{"formula": "BaFCl (P4/nmm, PbFCl type, to four Cl, for Ba-Cl)", "source": "experimental", "bond length [Å]": 3.3}